Experimental results

formula & method & unit cell \\
\hline
Pa (A6) & experiment & a = 3.94 Å, c = 3.244 Å \\
MgS (Fm-3m, NaCl type) & experiment & a = 5.191 Å \\
Sn (I41/amd, β (white tin, A5), 296 K) & experiment & a = 5.819 Å, c = 3.175 Å \\
NdCl3(H2O)6 (298 K) & experiment & b = 6.579 Å \\
NbSe2 (4Hd) & experiment & a = 3.48 Å, c = 25.45 Å \\
Si (99.9% purity) & experiment & a = 5.431 Å \\
Na2B4O7(H2O)10 (borax, 298 K) & experiment & a = 11.858 Å, b = 10.674 Å, c = 12.197 Å \\
NpIr2 (Fd-3m, cubic Laves phase (MgCu2 type)) & experiment & a = 7.509 Å \\
GaN (P63mc, wurtzite, nanowires about 70-200 nm thick, matches standard card) & experiment & a = 3.19 Å, c = 5.19 Å \\
NaI(H2O)2 (triclinic) & experiment & a = 7.146 Å, b = 7.169 Å, c = 6.029 Å \\
LiNi0.6Co0.1Mn0.3O2 (R-3m, powder, α-NaFeO2 type, single-crystal particles, 3.65% Ni on Li sites) & experiment & a = 2.881 Å, c = 14.267 Å \\
AsP (SnS type) & experiment & a = 10.7 Å, b = 3.51 Å, c = 4.45 Å \\
Ce0.5Pr1.5PbSi2S8 (trigonal) & experiment & a = 8.98 Å, c = 26.674 Å \\
CrO3 (orthorhombic) & experiment & a = 8.477 Å, b = 4.78 Å, c = 5.711 Å \\
N2 (P63/mmc, β, hcp, 45 K) & experiment & a = 4.039 Å \\
Pb10(CrO4)3(SiO4)3F2 (P63/m, apatite) & experiment & a = 9.973 Å, c = 7.401 Å \\